composition	Schottky barrier for electrons (lab-measured) [eV]
SiC (6H, with Pt)	1.3
GaAs (n-type, with Mg, 300 K)	0.77
GaAs ((110) face, n-type, clean surface, with Al)	0.87
GaAs ((110) face, n-type, cleaved surface air-exposed before Ag deposition, interfacial oxide, as-deposited, with Ag)	0.96
InSb (with Ag)	0.18
ZnSe (n-type; average where reported values spread, with Cu, 300 K)	1.1
Si (n-type, with MnSi)	0.76
Si (n-type, with Pd2Si)	0.76
Si (n-type, with Pd)	0.81
GaN (Ni/Au contact, average over all diodes, ideality factor 1.06, with Ni, 298 K)	0.8
ZnSe (n-type, highest reported value, with Mg, 300 K)	0.49
Si (n-type; average where reported values spread, with Hf, 300 K)	0.58
CdTe (low-resistivity n-type, with Au)	0.6
ZnSe ((001) face, laterally homogeneous contact, with Zn)	0.85
Si ((100) face, n-type, unpassivated surface, with Al)	0.72
Si (n-type, chemically treated surface, with Au)	0.8